Experimental results

NiTaV (P63/mmc, MgZn2 type (C14)) | experimental | unit cell a = 4.848 Å, c = 7.909 Å
Co2B (I4/mcm, C16 (CuAl2 type)) | experimental | unit cell a = 5.012 Å, c = 4.22 Å
Fe5H2(PO4)4(H2O)4 (hureaulite type, 173 K) | experimental | unit cell a = 17.492 Å, b = 9.038 Å, c = 9.349 Å
Pb(OH)I (PbCl2 type (C23)) | experimental | unit cell a = 7.806 Å, b = 4.204 Å, c = 10.459 Å
PtCu (hongshiite) | experimental | unit cell a = 10.713 Å, c = 13.192 Å
CdSnAs2 (I-42d, chalcopyrite, 298 K) | experimental | unit cell a = 6.089 Å, c = 11.925 Å
YBa2Cu3O6 (P4/mmm, tetragonal) | experimental | unit cell a = 3.865 Å, c = 11.852 Å
La0.9Fe4Sb12 (Im-3, skutterudite) | experimental | unit cell a = 9.15 Å